Experimental results

When SrBi2Ta2O9 (ceramic, sintered at 1200 °C) is measured, the ferroelectric Curie temperature is 320 °C. When Ba0.94Ca0.06Ti0.925Zr0.075O3 (ceramic, R-O phase boundary) is measured, the ferroelectric Curie temperature is 98 °C. When Sr2Bi4Ti5O18 (layer-structure oxide) is measured, the ferroelectric Curie temperature is 285 °C. Researchers measured BaTiO3 (approximate, unstrained) and found that its ferroelectric Curie temperature is 120 °C. Researchers measured BiFeO3 and found that its ferroelectric Curie temperature is 850 °C. Researchers measured LiNbO3 (stoichiometric end of reported composition range) and found that its ferroelectric Curie temperature is 1207 °C. Researchers measured Ba2NaNb5O15 (tungsten bronze) and found that its ferroelectric Curie temperature is 575 °C. Researchers measured Bi3.6Gd0.4Ti3O12 (ceramic) and found that its ferroelectric Curie temperature is 584 °C. When Sr9MgNb14O45 (tungsten bronze type) is measured, the ferroelectric Curie temperature is 10 °C. Researchers measured K4Os(CN)6(H2O)3 and found that its ferroelectric Curie temperature is -2.4 °C. When Ba0.85Ca0.15Zr0.1Ti0.9O3 (ceramic, doped with 0.06 wt% Y2O3) is measured, the ferroelectric Curie temperature is 95 °C. Researchers measured Bi0.52Pb0.48Mg0.091Ti0.571Fe0.156Sc0.182O3 (perovskite) and found that its ferroelectric Curie temperature is 450 °C. When (K0.5Na0.5Nb0.96Sb0.04O3)0.96(Bi0.5Na0.5Zr0.8Sn0.2O3)0.04 (ceramic) is measured, the ferroelectric Curie temperature is 240 °C. When BaTiO3 (cubic to tetragonal transition on cooling) is measured, the ferroelectric Curie temperature is 120 °C. Researchers measured Bi0.465Na0.4K0.065Ba0.07TiO3 (ceramic, 001-textured 93%, BaTiO3 template) and found that its ferroelectric Curie temperature is 300 °C. When BaTiO3 (approximate; structural change at Curie point, seen in reduced samples) is measured, the ferroelectric Curie temperature is 120 °C.